Values from experiment

UAl4 (UAl4 type, approximate) by measurement -> Curie-Weiss temperature -450 K
Gd2O3 by measurement -> Curie-Weiss temperature -18 K
Pd0.98Gd0.02 by measurement -> Curie-Weiss temperature 1.7 K
Pb0.9894Gd0.0106Te by measurement -> Curie-Weiss temperature -0.2 K